Experimental results

Researchers measured CsBr (573 K) and found that its density is 4.241 g/cm³.
Researchers measured Ag (commercially pure, 298 K) and found that its density is 10.49 g/cm³.
When Yb2O3 (specific gravity) is measured, the density is 9.2 g/cm³.
When MgY6Si2S14 (hexagonal, calculated from X-ray cell) is measured, the density is 3.745 g/cm³.
When Pb3O4 is measured, the density is 8.925 g/cm³.
When NaO2 (cubic (II), below -50 C) is measured, the density is 2.24 g/cm³.
Researchers measured Ag (specific gravity) and found that its density is 10.5 g/cm³.
When NaH2PO4 is measured, the density is 2.36 g/cm³.
When Cs4La(NH2)7(NH3) (P21/c) is measured, the density is 3.27 g/cm³.
Researchers measured ReSi2 (Immm, orthorhombic, MoPt2 type) and found that its density is 10.66 g/cm³.
Researchers measured Pd3HgTe3 (temagamite, synthetic, measured) and found that its density is 9.5 g/cm³.
Researchers measured SrTm2S4 (Pnma, CaFe2O4 type) and found that its density is 5.58 g/cm³.
When FeWO4 (ferberite) is measured, the density is 7.4 g/cm³.
Researchers measured TiSi (orthorhombic) and found that its density is 4.21 g/cm³.
Researchers measured Ti3Al (stoichiometric binary) and found that its density is 4.3 g/cm³.
Researchers measured NaO2 (Pa-3, pyrite type (I), 298 K) and found that its density is 2.21 g/cm³.
When NiSO4(H2O)6 (P41212, retgersite, tetragonal) is measured, the density is 2.07 g/cm³.
When Fe (actual density) is measured, the density is 7.87 g/cm³.
Researchers measured Al3BC3 (ceramic) and found that its density is 2.58 g/cm³.
Researchers measured CaMg0.97Fe0.03(CO3)2 (R-3, dolomite, natural sample, specific gravity) and found that its density is 2.87 g/cm³.
Researchers measured CePO4 (monazite, natural mineral, mixed rare earths) and found that its density is 5.31 g/cm³.
Researchers measured NaAlSi2O6(H2O) (analcime, given as specific gravity) and found that its density is 2.26 g/cm³.
Researchers measured Na0.41K0.59CN (orientationally disordered crystal) and found that its density is 1.62 g/cm³.
When SrCrO4 is measured, the density is 3.9 g/cm³.
Researchers measured Ca3Cr2(SiO4)3 (Ia-3d, uvarovite, approximate, near-pure mineral, from specific gravity) and found that its density is 3.77 g/cm³.
When Ti50Be40Zr10 (amorphous) is measured, the density is 4.13 g/cm³.
Researchers measured Bi2Te4O11 (P21, chekhovichite, from X-ray cell) and found that its density is 7.005 g/cm³.
Researchers measured NaAlH4 and found that its density is 1.27 g/cm³.
When La0.8Ca0.2Cr0.84Co0.1Mn0.06O3 (powder, orthorhombic perovskite, X-ray density) is measured, the density is 6.22 g/cm³.
When K2Fe(SO4)2(H2O)4 (C2/m, mereiterite, specific gravity) is measured, the density is 2.36 g/cm³.
When KTaO3 (perovskite type) is measured, the density is 7.013 g/cm³.
When CaCO3 (aragonite, specific gravity) is measured, the density is 2.95 g/cm³.